Measured properties

According to lab measurements, CaMoO4 (at 589 nm, powellite, in the basal plane) has a refractive index of 1.97. In the laboratory, K2SO4 (at 671 nm, orthorhombic, middle principal value) shows a refractive index of 1.4924. According to lab measurements, KI (at 589 nm) has a refractive index of 1.6664. In the laboratory, KAlSiO4 (at 589 nm, kalsilite, approximate value for mineral, in the basal plane) shows a refractive index of 1.54. In the laboratory, TiO2 (I41/amd, at 436 nm, anatase, in the basal plane, 298 K) shows a refractive index of 2.7688. In the laboratory, CoSO4(H2O)7 (at 589 nm) shows a refractive index of 1.48. According to lab measurements, FeSi2 (β) has a refractive index of 5.6. According to lab measurements, Ag3Br2I (Fm-3m, at 589 nm, rock-salt) has a refractive index of 2.299. In the laboratory, CdS (greenockite) shows a refractive index of 2.5. In the laboratory, K2Pt(NO2)4Br2 (isomer with Br trans to NO2, least principal value) shows a refractive index of 1.811. According to lab measurements, LiF (film, at 550 nm, crystalline film) has a refractive index of 1.3. According to lab measurements, Mg4(CO3)3(OH)2(H2O)3 (at 589 nm, hydromagnesite, greatest principal value) has a refractive index of 1.54.